Values from experiment

Task: give the experimental result for InSb ((112) face, 3e+16 carriers per cm³, n-type, 50 g load, mechanically polished).
Answer: microindentation hardness 231 kgf/mm²

Q: What microindentation hardness has been measured for Pd0.023Co0.977 (film, electrodeposited from pyrophosphate bath)?
A: 295 kgf/mm².

Task: give the experimental result for VSi2 (P6222, ceramic, C40, 100 g load, hot-pressed).
Answer: microindentation hardness 1090 kgf/mm²

Q: What microindentation hardness has been measured for WC?
A: 1780 kgf/mm².

Q: What microindentation hardness has been measured for ZnS?
A: 230 kgf/mm².

Q: What microindentation hardness has been measured for BaSi2 (load 50 g)?
A: 930 kgf/mm².

Q: What microindentation hardness has been measured for ZrSi2 (50 g load)?
A: 1063 kgf/mm².

Task: give the experimental result for Cr3Si (polycrystal, matrix of porous hot-pressed billet with Cr particles, 100 h milled 6:1, oxygen contaminated).
Answer: microindentation hardness 1230 kgf/mm²